Values from experiment

formula	diffusion prefactor D0 (measured) [cm²/s]
Cu (for Cr, 1100 to 1235 K)	1.6
Cu2O (vacancy diffusion, stated for up to 200 °C, for Cu)	0.2
Fe (Fm-3m, polycrystal, γ, for U, 1223 to 1348 K)	7e-05
Ge (for Zn)	5
Fe (Fm-3m, polycrystal, γ, for Co, 1409 to 1633 K)	1
KCl (Fm-3m, NaCl structure, for K, 943 to 1023 K)	1.5
TiAl (γ, for Al)	211
Si (intrinsic, via acceptor (negatively charged) point defects, for As)	22.9